formula	unit cell (experimental)
Na (bcc)	a = 4.29 Å
TiO2 (I41/amd, anatase, non-standard face-centred cell, a is sqrt2 times the conventional)	a = 5.36 Å
LaC2 (body-centred tetragonal)	a = 3.95 Å, c = 6.585 Å
YBa2Cu3O6.35 (tetragonal average cell)	a = 3.84 Å, c = 11.75 Å
LaAl2Si5N9O (JEM)	a = 9.43 Å, b = 9.769 Å, c = 8.939 Å
V3B2 (P4/mbm, U3Si2 type)	a = 5.746 Å, c = 3.032 Å
Al2SiO5 (kyanite, 1073 K)	a = 7.169 Å, b = 7.892 Å, c = 5.618 Å
NdOF (R-3m, β, rhombohedral)	a = 3.953 Å, c = 19.702 Å